formula & method & zone-centre TO phonon [meV] \\
\hline
InAs (F-43m, zincblende) & experiment & 28 \\